Measured properties

Al5Fe (monoclinic AlxFe, metastable phase, x = 5 to 5.5) | experimental | unit cell a = 21.6 Å, b = 9.3 Å, c = 9.05 Å
YVO4 (I41/amd, H0_3 type) | experimental | unit cell a = 7.14 Å